PbF2 (β, 298 K) by measurement -> standard entropy 27 cal/(mol K)
InP (298 K) by measurement -> standard entropy 14 cal/(mol K)
SnO (romarchite) by measurement -> standard entropy 14 cal/(mol K)
LiCl (298 K) by measurement -> standard entropy 14 cal/(mol K)
Ca(NO3)2(H2O)2 (298 K) by measurement -> standard entropy 64 cal/(mol K)
As2Te3 (298 K) by measurement -> standard entropy 54 cal/(mol K)
Ga2O3 (β, 298 K) by measurement -> standard entropy 20 cal/(mol K)
MgO (298 K) by measurement -> standard entropy 6.6 cal/(mol K)
Al (298 K) by measurement -> standard entropy 6.8 cal/(mol K)
PbO2 (298 K) by measurement -> standard entropy 17 cal/(mol K)
Gd2O3 (includes estimated low-temperature extrapolation, 298.15 K) by measurement -> standard entropy 36 cal/(mol K)
Na5Pb2 (298 K) by measurement -> standard entropy 81 cal/(mol K)